Reported measurements

composition	band gap (experimental) [eV]
PbSe (Fm-3m, halite, 298 K)	0.26
Ga0.35In0.65As0.78P0.22 (film)	0.86
BiOBr	2.8
GaN (P63mc, film, 1e+19 carriers per cm³, wurtzite, n-type, epitaxial film, optical absorption, 300 K)	3.39
BiOCl (P4/nmm, matlockite (PbFCl) type)	3.22
FeSb2Te (skutterudite)	0.27
Na0.5Pb1.75GeS4 (cubic)	2.08
ZnO (P63mc, wurtzite, low-temperature data where available)	3.44
GaSb (F-43m, sphalerite, 298 K)	0.68
GaAs (direct)	1.52
SnO2 (bulk, approximate)	3.6
SiC (P63mc, 6H, indirect)	3.09
CdS (F-43m, film, zinc blende, direct, E0 reflectivity peak energy, reflectivity, 298 K)	2.5
GaN (P63mc, wurtzite, direct, 300 K)	3.43
InAs (low temperature)	0.41
Ru2Ge3 (polycrystal, high-temperature modification (h), thermal gap, resistivity vs temperature, 800 to 1100 K)	0.34